Measured properties

In the laboratory, FeTaO4 (P42/mnm, for Fe, 77 K) shows an ordered moment of 3 μB. In the laboratory, HoCrO3 (Pnma, antiferromagnetic component only, for Ho, 4.2 K) shows an ordered moment of 7 μB. According to lab measurements, TlCo2Se2 (incommensurate helical structure, moments in ab-plane, for Co) has an ordered moment of 0.46 μB. In the laboratory, Pr2Fe14B (8j2 site, for Fe, 77 K) shows an ordered moment of 2.4 μB. According to lab measurements, ErCoAl (P63/mmc, MgZn2 type, for Er, along c, 4.2 K) has an ordered moment of 7 μB. According to lab measurements, MnPt3 (Pm-3m, Cu3Au type, for Pt) has an ordered moment of 0.17 μB. In the laboratory, Ni2MnGa (Fm-3m, L2_1, extrapolated to 0 K by fit, for Mn) shows an ordered moment of 2.7 μB. In the laboratory, UOTe (P4/nmm, PbFCl type, for U, along c, 4.2 K) shows an ordered moment of 2 μB. In the laboratory, ErFe2Ni (powder, Er 3a site, 7 deg from c, for Er, 77 K) shows an ordered moment of 8 μB. According to lab measurements, Fe2As (P4/nmm, Cu2Sb type, M(I) site, for Fe) has an ordered moment of 1.3 μB. In the laboratory, Mn2Sb (site I, for Mn) shows an ordered moment of 2.1 μB. In the laboratory, CePd2Si2 (I4/mmm, ThCr2Si2 type, for Ce) shows an ordered moment of 0.62 μB. In the laboratory, Ce (hexagonal, for Ce) shows an ordered moment of 0.6 μB. In the laboratory, NdRu2Si2 (for Nd) shows an ordered moment of 3.2 μB. In the laboratory, GdCo12B6 (R-3m, for Gd, 4 K) shows an ordered moment of 6.9 μB. In the laboratory, TbNi2Si2 (for Tb) shows an ordered moment of 8.8 μB.